Measured properties

composition & method & Néel temperature [K] \\
\hline
V1.4Cr0.6O3 (approximate) & experiment & 75 \\
GdH1.8 (fcc) & experiment & 16 \\
FeO(OH) (akaganeite (beta), approximate, often lower with crystal water) & experiment & 290 \\
CrSBr (Pmmn, exfoliated bilayer, not bulk; from kink in PL peak) & experiment & 150 \\
DyCrO4 (I41/a, powder, scheelite) & experiment & 19 \\
Y0.50Er0.50 & experiment & 54 \\
Ca3Ru2O7 (Ruddlesden-Popper bilayer, orthorhombic) & experiment & 56 \\
EuCO3 & experiment & 1.1 \\